Measured properties

When NaAl2(AlSi3)O10(OH)2 (P3112, paragonite-3T, mean over tetrahedral site T(1), about Si0.99Al0.01, for Si-O) is measured, the bond length is 1.609 Å.
When CuI (four-coordinate structure, for Cu-I) is measured, the bond length is 2.62 Å.
Researchers measured PbCl2 (Pnma, PbCl2 type, mean over 9-coordinate shell, for Pb-Cl) and found that its bond length is 3.14 Å.
Researchers measured NbS2Cl2 (metal-metal distance within pair, paired phase, for Nb-Nb) and found that its bond length is 2.9 Å.
When MnO2 (γ, for Mn-O) is measured, the bond length is 1.84 Å.
Researchers measured Bi2Se3 (longer bond, to central Se(II) layer, for Bi-Se) and found that its bond length is 3.1 Å.
When Ca6Si6O17(OH)2 (xonotlite, Ma2bc polytype, average over Ca-O polyhedra, refined structure, for Ca-O) is measured, the bond length is 2.433 Å.
Researchers measured SrTe (Fm-3m, NaCl type (B1), for Sr-Te) and found that its bond length is 3.33 Å.
Researchers measured K4Re2OCl10(H2O) (tetragonal, for Re-Cl) and found that its bond length is 2.38 Å.
Researchers measured CaSi2 (hR6, shortest Ca-Si distance, for Ca-Si) and found that its bond length is 2.98 Å.
When Ca(HSeO3)2(H2O) (P-1, shortest of six Se-O distances, for Se-O) is measured, the bond length is 1.653 Å.
When (HgCl)3OCl (P213, cubic, for Hg-O) is measured, the bond length is 2.03 Å.